Measured properties

compound	unit cell (experimental)
GaN (cubic)	a = 4.5 Å
CsCd4Ga5Se12 (hexagonal)	a = 14.4 Å, c = 9.791 Å
Cs2LiLaCl6 (Fm-3m, elpasolite (cubic K2NaAlF6 type))	a = 10.724 Å
Rb2MoO(O2)Cl4 (Fm-3m, K2PtCl6 type)	a = 9.84 Å
CuAlAsO5 (urusovite)	a = 7.335 Å
CePO4 (P6222, hexagonal)	a = 7.06 Å, c = 6.44 Å
Ca2Al2(OH)10(H2O)3 (C2AH8, AFm phase, hexagonal cell)	c = 64.486 Å
LuNi2B2C (I4/mmm, 298 K)	a = 3.462 Å
Sb5O7I (P-6, 4HA, high-temperature phase, above the transition)	a = 6.78 Å, c = 25.72 Å
NaLiAl7.67B3Si6O27(OH)4 (elbaite (tourmaline type))	a = 15.842 Å
Ta2B (I4/mcm, C16 (CuAl2 type))	a = 5.783 Å, c = 4.866 Å
Gd3C (Fm-3m, Fe4N type)	a = 5.126 Å
Bi0.37Pb0.63Sc0.37Ti0.63O3 (film, perovskite, approximate, perovskite subcell)	a = 4.05 Å
La2Zr2O7 (Fd-3m, powder, pyrochlore)	a = 10.868 Å
Ca2FeAlO5 (brownmillerite)	b = 14.42 Å
AlPO4 (hexagonal, 593 K)	a = 5.098 Å, c = 8.344 Å